Laboratory data

BiTeBr (direct gap, above 100 K) | experimental | temperature slope of the gap -0.293 meV/K
InP (direct gap E0, linear region above about 150 K, optical absorption) | experimental | temperature slope of the gap -0.29 meV/K
BiSeI | experimental | temperature slope of the gap -0.65 meV/K
PbS (Fm-3m, rock-salt) | experimental | temperature slope of the gap 0.5 meV/K
Hg0.8Cd0.2Te (optical absorption, 4.2 to 300 K) | experimental | temperature slope of the gap 0.31 meV/K
Hg0.557Cd0.443Te (from intrinsic absorption spectra, optical absorption, 4.2 to 300 K) | experimental | temperature slope of the gap 0.05 meV/K
GaAs (F-43m, zincblende, direct gap) | experimental | temperature slope of the gap -0.395 meV/K
Ga2S3 (P63mc, β, hexagonal) | experimental | temperature slope of the gap -0.7 meV/K
Ag2Ga2SiSe6 (100 to 300 K) | experimental | temperature slope of the gap -0.85 meV/K
CdTe | experimental | temperature slope of the gap -0.36 meV/K
PbTe | experimental | temperature slope of the gap 0.5 meV/K
GaAs (direct gap E0, linear coefficient) | experimental | temperature slope of the gap -0.395 meV/K
GaAs (F-43m, zincblende, 300 K) | experimental | temperature slope of the gap -0.395 meV/K
CdS | experimental | temperature slope of the gap -0.41 meV/K
AlP (indirect gap) | experimental | temperature slope of the gap -0.36 meV/K
PbS (Fm-3m, rock-salt) | experimental | temperature slope of the gap 0.47 meV/K
InSb | experimental | temperature slope of the gap -0.27 meV/K
NaH3(SeO3)2 (β, ferroelectric phase, below -79 C, intrinsic absorption edge) | experimental | temperature slope of the gap -0.42 meV/K
ZnS (cubic, reflectivity) | experimental | temperature slope of the gap -0.53 meV/K
BiSBr | experimental | temperature slope of the gap -0.76 meV/K
InP (direct gap, linear near room temperature) | experimental | temperature slope of the gap -0.29 meV/K
SbSBr (293 K) | experimental | temperature slope of the gap -0.8 meV/K
GaSb (direct) | experimental | temperature slope of the gap -0.37 meV/K
CdTe (piezoreflectance) | experimental | temperature slope of the gap -0.31 meV/K
CdS (F-43m, zincblende) | experimental | temperature slope of the gap -0.47 meV/K
Ge (150 to 300 K) | experimental | temperature slope of the gap -0.4 meV/K
Ge (linear fit around 300 K, 300 K) | experimental | temperature slope of the gap -0.38 meV/K
ZnSiAs2 (I-42d, direct gap, birefringence vs wavelength, 77 to 300 K) | experimental | temperature slope of the gap -0.35 meV/K
LiNbO3 (from shift of absorption edge, optical absorption) | experimental | temperature slope of the gap -0.84 meV/K
CdS (P63mc, wurtzite) | experimental | temperature slope of the gap -0.5 meV/K
CdSe (P63mc, wurtzite) | experimental | temperature slope of the gap -0.46 meV/K
Si (Fd-3m, diamond, 300 K) | experimental | temperature slope of the gap -0.27 meV/K